Experiments find that PbSbO2Cl (Cmcm, nadorite, calculated from X-ray cell) has a density of 7.072 g/cm³.
Experiments find that MgAl2O4 (spinel) has a density of 3.57 g/cm³.
Experiment gives MgSiO3 (monoclinic, 298 K) a density of 3.19 g/cm³.
Experiment gives CsV(SO4)2(H2O)12 (cubic, 293 K) a density of 2.033 g/cm³.
Experiment gives CaLu2Se4 (rhombohedral) a density of 6.1 g/cm³.
Experiments find that TaSe2 (P63/mmc, 2H) has a density of 8.669 g/cm³.
Experiment gives FeP2 (Pnnm, loellingite, 298 K) a density of 5.107 g/cm³.
Experiment gives SnTe (Fm-3m, rock-salt, 300 K) a density of 6.4 g/cm³.